{"formula": "AgGaSe2 (at 1064 nm, along c, 298 K)", "source": "experimental", "refractive index": 2.6792}
{"formula": "Pt (at 441 nm, electrolytic)", "source": "experimental", "refractive index": 1.94}
{"formula": "Zn4Si2O7(OH)2(H2O) (at 589 nm, hemimorphite, greatest principal value)", "source": "experimental", "refractive index": 1.636}
{"formula": "MgF2 (film, at 500 nm, electron-beam evaporated)", "source": "experimental", "refractive index": 1.37}
{"formula": "Mg2Al4Si5O18 (at 589 nm, cordierite, orthorhombic, least principal value)", "source": "experimental", "refractive index": 1.534}
{"formula": "AgGaSe2 (I-42d, at 725 nm, in the basal plane)", "source": "experimental", "refractive index": 2.8452}
{"formula": "CdCO3 (R-3c, at 589 nm, calcite type, along c)", "source": "experimental", "refractive index": 1.607}
{"formula": "AlPO4(H2O)2 (at 589 nm, variscite, another sample, water content may differ, middle principal value)", "source": "experimental", "refractive index": 1.565}